Laboratory data

By experiment, one obtains for Si (with Ti, 300 K) a Schottky barrier for electrons of 0.5 eV.